Values from experiment

- AgBr (intrinsic, bulk term of two-exponential fit, half Frenkel energy plus migration barrier, for Ag): activation energy of ionic conduction (measured) 18 kcal/mol
- Zr(NaPO4)2 (α, phase G, anhydrous, interlayer spacing 7.60 A, for Na): activation energy of ionic conduction (measured) 15.6 kcal/mol
- Ag6I4WO4 (for Ag): activation energy of ionic conduction (measured) 3.7 kcal/mol
- Ag7I4PO4 (for Ag): activation energy of ionic conduction (measured) 3.8 kcal/mol
- KHF2 (α, for H, 373 to 469 K): activation energy of ionic conduction (measured) 21.7 kcal/mol
- CuTeCl (for Cu, 298 K): activation energy of ionic conduction (measured) 8.4 kcal/mol
- Zr0.9Yb0.2O2.1 (ZrO2 + 10 mol% Yb2O3, for O): activation energy of ionic conduction (measured) 19.6 kcal/mol
- Zr0.89Ca0.11O1.89 (for O, 573 to 1093 K): activation energy of ionic conduction (measured) 26 kcal/mol